Measured properties

composition & method & unit cell \\
\hline
PbBaYSrCu3O8 (I4/mmm) & experiment & a = 3.842 Å, c = 27.66 Å \\
Na2SO4(H2O)10 (monoclinic) & experiment & b = 10.37 Å \\
Tb (cph) & experiment & a = 3.6 Å \\
LiHS (P42/mmc) & experiment & a = 3.919 Å, c = 6.15 Å \\
Al2Se3 (wurtzite) & experiment & a = 3.899 Å, c = 6.3 Å \\
FeO (Fm-3m, wustite, rock salt) & experiment & a = 4.332 Å \\
YBa2Cu3O6.220 (ceramic) & experiment & a = 3.86 Å, b = 3.87 Å, c = 11.81 Å \\
Ce(IO3)4 (P42/n, tetragonal) & experiment & a = 9.9 Å, c = 5.32 Å \\
H3OBF4 (triclinic, 247 K) & experiment & a = 4.758 Å, b = 6.047 Å, c = 6.352 Å \\
Nd0.87Co4Sb9.94Ge2.28 (powder, filled skutterudite) & experiment & a = 8.951 Å \\
Cs0.3WO3 (P63/mcm, hexagonal tungsten bronze) & experiment & a = 7.406 Å, c = 7.608 Å \\
HfTe3 (ZrSe3 type) & experiment & a = 5.879 Å, b = 3.902 Å, c = 10.056 Å \\
NbSe2I2 (NbS2I2 type, triclinic, room-temperature form) & experiment & a = 7.207 Å, b = 7.757 Å, c = 7.06 Å \\
FeSi2 (β, orthorhombic) & experiment & a = 9.863 Å, b = 7.791 Å, c = 7.833 Å \\
Nd3InN (cubic) & experiment & a = 4.949 Å \\
PbMoO4 (I41/a, wulfenite, scheelite type) & experiment & a = 5.435 Å, c = 12.11 Å \\
K2Cu(SO4)Cl2 (chlorothionite) & experiment & c = 16.165 Å \\
Ni50Mn45In5 (I4/mmm, polycrystal, L10 martensite) & experiment & a = 3.783 Å, c = 6.963 Å \\
YbRh2 (Fd-3m, MgCu2 type, stoichiometric composition) & experiment & a = 7.432 Å \\
SrMoO4 (I41/a, powder, scheelite, 303 K) & experiment & a = 5.396 Å, c = 12.023 Å \\
Ba14CaN6Na21 (293 K) & experiment & a = 21.5 Å, b = 12.664 Å, c = 16.295 Å \\
Cu2BaSnSe2S2 & experiment & a = 6.508 Å, c = 16.202 Å \\
Ca0.6Sm0.4TiO3 (ceramic, orthorhombic perovskite, 298 K) & experiment & a = 5.413 Å, b = 7.674 Å, c = 5.461 Å \\
Na3KAl4Si4O16 (P63, nepheline, hexagonal, rounded value for solid solution range) & experiment & a = 10 Å, c = 8.4 Å \\